Experimental results

As measured, Al2O3 (R-3c, at 630 nm, α (sapphire), in the basal plane) is found to have a refractive index of 1.8.

As measured, Na0.784Ca0.216Al1.216Si2.784O8 (at 589 nm, plagioclase (oligoclase), low temperature modification, least principal value) is found to have a refractive index of 1.5.

AlSb (at 3500 nm) was studied experimentally, and its refractive index equals 3.2.

LiYF4 (Nd-doped, in the basal plane) was studied experimentally, and its refractive index equals 1.4.

As measured, Ge (crystalline, long-wavelength limit) is found to have a refractive index of 4.

As measured, Fe2Al3Si5AlO18 (at 589 nm, cordierite, greatest principal value) is found to have a refractive index of 1.6.

PbMoO4 (I41/a, at 577 nm, in the basal plane) was studied experimentally, and its refractive index equals 2.4.

As measured, SiC (P63mc, at 420 nm, α, wurtzite, close to bandgap wavelength) is found to have a refractive index of 2.7.

Ca2SiO4(H2O) (at 589 nm, least principal value) was studied experimentally, and its refractive index equals 1.6.

NaAlAsO4F (at 589 nm, durangite, least principal value) was studied experimentally, and its refractive index equals 1.6.

SiO2 (film, within transparency range) was studied experimentally, and its refractive index equals 1.4.

CdS (at 515 nm, in the basal plane, 298 K) was studied experimentally, and its refractive index equals 2.7.